Experimental results

Q: What melting point has been measured for H2O (ice, at standard pressure, rounded value)?
A: 273 K.

Q: What melting point has been measured for Nd3Ga5O12?
A: 1790 K.

Q: What melting point has been measured for Mo (bcc)?
A: 2870 K.

Q: What melting point has been measured for CaB6 (cubic)?
A: 2510 K.

Task: give the experimental result for Np (b.c.c.).
Answer: melting point 913 K

Q: What melting point has been measured for CdSiP2?
A: 1390 K.

Q: What melting point has been measured for CuLi(PO3)3 (incongruent)?
A: 915 K.

Q: What melting point has been measured for FeCl2 (R-3m, CdCl2 type)?
A: 950 K.

Task: give the experimental result for SnBr4 (rhombic).
Answer: melting point 303 K

Q: What melting point has been measured for Er?
A: 1800 K.

Task: give the experimental result for Pd0.8Ag0.2.
Answer: melting point 1700 K

Q: What melting point has been measured for K2CrO4 (hexagonal)?
A: 1250 K.

Task: give the experimental result for TaSi2 (P6222, C40).
Answer: melting point 2310 K

Q: What melting point has been measured for Fe?
A: 1810 K.

Task: give the experimental result for SeO3.
Answer: melting point 392 K

Task: give the experimental result for LiH.
Answer: melting point 962 K